[experimental] ZnSe (interface Fermi level above valence band maximum, with Au): Schottky barrier for holes = 1.34 eV
[experimental] Si ((100) face, p-type, nonterminated surface, annealed at 460 C, interface silicided, with Hf): Schottky barrier for holes = 0.5 eV
[experimental] GaP (p-type, with Au): Schottky barrier for holes = 0.75 eV
[experimental] AlSb (p-type, with Au): Schottky barrier for holes = 0.56 eV
[experimental] Si ((100) face, 3.6e+16 carriers per cm³, p-type; effective barrier lowered by about 10% facets at inhomogeneous epitaxial interface, with NiSi2): Schottky barrier for holes = 0.6 eV
[experimental] Si ((100) face, p-type, annealed at 473 K for 30 min, Cu reacted to copper-rich silicide, with Cu, 95 to 290 K): Schottky barrier for holes = 0.48 eV
[experimental] Si (with PtSi): Schottky barrier for holes = 0.22 eV
[experimental] AlSb (with Au): Schottky barrier for holes = 0.54 eV